Measured properties

Task: give the experimental result for Hg (solid, 183.3 K).
Answer: volume thermal expansion coefficient 125 10⁻⁶/K

Q: What volume thermal expansion coefficient has been measured for LiAlSiO4 (β-eucryptite, 296 to 920 K)?
A: -1.2 10⁻⁶/K.

Task: give the experimental result for LiF (89 to 194 K).
Answer: volume thermal expansion coefficient 61 10⁻⁶/K

Q: What volume thermal expansion coefficient has been measured for Pt (298 K)?
A: 26 10⁻⁶/K.

Q: What volume thermal expansion coefficient has been measured for Al2O3 (corundum, 298 K)?
A: 16.3 10⁻⁶/K.

Task: give the experimental result for Zn (298 K).
Answer: volume thermal expansion coefficient 93 10⁻⁶/K

Task: give the experimental result for CaAl2Si2O8 (anorthite, 673 K).
Answer: volume thermal expansion coefficient 12 10⁻⁶/K

Q: What volume thermal expansion coefficient has been measured for KNO2 (195 to 291 K)?
A: 210 10⁻⁶/K.

Q: What volume thermal expansion coefficient has been measured for Se (polycrystal, coarse-grained bulk, 88 to 325 K)?
A: 78 10⁻⁶/K.

Q: What volume thermal expansion coefficient has been measured for Al2O3 (293 K)?
A: 16.3 10⁻⁶/K.

Task: give the experimental result for Fe (288 K).
Answer: volume thermal expansion coefficient 39.5 10⁻⁶/K

Q: What volume thermal expansion coefficient has been measured for Zn (323 K)?
A: 89 10⁻⁶/K.